composition	cohesive energy (experimental) [kcal/mol]
Al (sublimation enthalpy at 298 K, 298 K)	78
Xe (solid, heat of atomization at melting point)	3.7
Ni (Fm-3m, fcc, heat of sublimation)	103
Re (300 K)	186
InP	155
MoB2 (derived from formation enthalpy at 298 K)	446
La (298 K)	103
Pr	85
Po (heat of sublimation)	34
Ga (enthalpy of sublimation)	65
V (heat of sublimation to atoms at 25 C, 298 K)	123
Sn (heat of sublimation to free atoms, 298 K)	72